Q: What density has been measured for Al2SiO5 (P-1, kyanite, specific gravity relative to water)?
A: 3.6 g/cm³.

Task: give the experimental result for PuBr3 (orthorhombic, 293 K).
Answer: density 6.69 g/cm³

Task: give the experimental result for P (red IV).
Answer: density 2.31 g/cm³

Task: give the experimental result for Mn1.62Fe1.38Al2Si3O12 (garnet, 298 K).
Answer: density 4.249 g/cm³

Q: What density has been measured for UB4 (tetragonal)?
A: 9.425 g/cm³.

Task: give the experimental result for Fe3O4 (magnetite, rounded specific gravity of mineral).
Answer: density 5.2 g/cm³

Q: What density has been measured for C (polycrystal, graphite, pyrolytic graphite, given as specific gravity, 298 K)?
A: 2.21 g/cm³.

Q: What density has been measured for Pr3Cl(SiS4)2 (X-ray density)?
A: 3.972 g/cm³.

Q: What density has been measured for MgSO4(H2O)6?
A: 1.725 g/cm³.

Task: give the experimental result for Am (293 K).
Answer: density 13.77 g/cm³

Task: give the experimental result for MgCl2(H2O)6 (bischofite).
Answer: density 1.604 g/cm³

Q: What density has been measured for Na(NH4)(PO3OH)(H2O)4 (P-1, stercorite, synthetic, measured specific gravity)?
A: 1.574 g/cm³.

Task: give the experimental result for Te2O3(HPO4) (Pca21).
Answer: density 4.59 g/cm³

Q: What density has been measured for Nd (P63/mmc, hcp, 298 K)?
A: 7.007 g/cm³.

Q: What density has been measured for TiO2 (tetragonal, brown-black tetragonal form)?
A: 3.84 g/cm³.

Task: give the experimental result for BeO (hexagonal).
Answer: density 3.028 g/cm³

Q: What density has been measured for UAl2 (298 K)?
A: 8.14 g/cm³.

Task: give the experimental result for Al2SiO5 (kyanite).
Answer: density 3.61 g/cm³

Q: What density has been measured for SrEr2S4 (Pnma, CaFe2O4 type)?
A: 5.47 g/cm³.

Task: give the experimental result for SrC2 (I4/mmm, tetragonal, CaC2 type).
Answer: density 3.26 g/cm³

Q: What density has been measured for Na0.2Ca0.8Al1.8Si2.2O8 (P-1, bytownite)?
A: 2.72 g/cm³.

Q: What density has been measured for Y6Ge2.5S14 (hexagonal, Dy6Ge2.5S14 type)?
A: 4.04 g/cm³.

Task: give the experimental result for PdS2 (Pbca).
Answer: density 4.91 g/cm³

Q: What density has been measured for SiO2 (α-quartz, 223 K)?
A: 2.655 g/cm³.